Measured properties

As measured, Ti0.25Fe0.75O0.5F1.5 (P42/mnm, rutile, X-ray density) is found to have a density of 4.17 g/cm³.
Mg80.4Cu19.6 (amorphous, metallic glass) was studied experimentally, and its density equals 2.73 g/cm³.
As measured, Zn (hexagonal) is found to have a density of 7.13 g/cm³.
As measured, Cu8GeS6 (β, cubic, calculated from X-ray cell) is found to have a density of 5.28 g/cm³.
As measured, Tb4S3(Si2O7) (calculated from X-ray cell) is found to have a density of 6.336 g/cm³.
As measured, Lu2(SO4)3(H2O)8 (C2/c, monoclinic) is found to have a density of 3.3 g/cm³.
Na8(SiAlO4)6SO4 (P-43n, nosean) was studied experimentally, and its density equals 2.4 g/cm³.
Ca(AlSi2O6)2(H2O)2 (wairakite) was studied experimentally, and its density equals 2.26 g/cm³.
As measured, (NH4)2Fe(SO4)2(H2O)6 (P21/c, mohrite) is found to have a density of 1.864 g/cm³.
CaCl2 (293 K) was studied experimentally, and its density equals 2.26 g/cm³.
As measured, Mg2Si (Fm-3m, antifluorite) is found to have a density of 1.99 g/cm³.
Bi1.3Sb0.7Ni9S8 (P4/mmm, hauchecornite, directly measured, natural mineral) was studied experimentally, and its density equals 6.47 g/cm³.
As measured, YC2 (I4/mmm, CaC2 type) is found to have a density of 4.528 g/cm³.
As measured, Ar (solid, 4 K) is found to have a density of 1.77 g/cm³.
Ge (Fd-3m, diamond) was studied experimentally, and its density equals 5.38 g/cm³.
As measured, NaCN is found to have a density of 1.546 g/cm³.
BaCrO4 (printed as specific gravity, 288 K) was studied experimentally, and its density equals 4.5 g/cm³.
As measured, ZnMoO4(H2O)2 (P21) is found to have a density of 3.38 g/cm³.
As measured, NdAl3(BO3)4 (R32, huntite) is found to have a density of 4.15 g/cm³.
As measured, ZnSe (4 K) is found to have a density of 5.28 g/cm³.
As measured, Sn(CrO4)2 (powder, 289 K) is found to have a density of 4.009 g/cm³.
As measured, Cu3Se2 (P21212, umangite) is found to have a density of 6.44 g/cm³.
K2CuCl4(H2O)2 (P42/mnm, mitscherlichite) was studied experimentally, and its density equals 2.41 g/cm³.
As measured, LiH (cubic, 298 K) is found to have a density of 0.776 g/cm³.
ThSi2 (tetragonal, 298 K) was studied experimentally, and its density equals 7.9 g/cm³.
ZnSO4(H2O)7 (orthorhombic) was studied experimentally, and its density equals 1.96 g/cm³.
BeO (ceramic, 99.5% purity) was studied experimentally, and its density equals 3.01 g/cm³.
Zr (Im-3m, β (bcc), 1135 K) was studied experimentally, and its density equals 6.443 g/cm³.
As measured, La3Ga5SiO14 (langasite) is found to have a density of 5.739 g/cm³.
Mg0.8Fe0.2SiO3 (Pbca, orthorhombic pyroxene, 298 K) was studied experimentally, and its density equals 3.373 g/cm³.
As measured, CaAl4O7 (C2/c, grossite, calculated from X-ray cell) is found to have a density of 2.88 g/cm³.
KAl3Si3O10(OH)2 (muscovite, specific gravity, approximate) was studied experimentally, and its density equals 2.85 g/cm³.